Reported measurements

KNa2AlF6 | measured | melting point 941 °C
NdB66 (Fm-3c, YB66 type, incongruent) | measured | melting point 2150 °C
BeO (wurtzite) | measured | melting point 2530 °C
Tl2CO3 | measured | melting point 269 °C
Cd3As2 | measured | melting point 696 °C
GaAs (congruent) | measured | melting point 1238 °C
CaAl2Si2O8 (anorthite, approximate) | measured | melting point 1550 °C
Fe(NO3)3(H2O)6 (cubic) | measured | melting point 35 °C
V5Si3 (I4/mcm, W5Si3 type, congruent) | measured | melting point 2010 °C
Se (crystalline form) | measured | melting point 217 °C
Lu3Al5O12 (Ia-3d, garnet) | measured | melting point 1980 °C
Yb2O3 | measured | melting point 2355 °C
LaMgAl11O19 (magnetoplumbite, Nd-doped laser crystal) | measured | melting point 1910 °C
LiI(H2O)2 (congruent melting of hydrate) | measured | melting point 79 °C
LiH (extrapolated to 100% LiH) | measured | melting point 692 °C
Ca3(PO4)2 | measured | melting point 1800 °C